Hg (solid, fit to heat capacity over a wide temperature range, pre-1926 data, calorimetric) | measured | Debye temperature 97 K
Ba8Ga16Sn30 (I-43m, type-VIII clathrate, elastic) | measured | Debye temperature 207 K
Be (from low-temperature T^3 heat capacity, calorimetric) | measured | Debye temperature 1440 K
Tl (low-temperature limit where available, calorimetric) | measured | Debye temperature 79 K
C (diamond, low-temperature limit) | measured | Debye temperature 2220 K
NaCl (calculated from sound speed, elastic) | measured | Debye temperature 320 K
KCl (from heat capacity at T via T^3 law, calorimetric, 14 K) | measured | Debye temperature 213 K
C (Fd-3m, diamond, from low-temperature T^3 heat capacity, calorimetric) | measured | Debye temperature 2200 K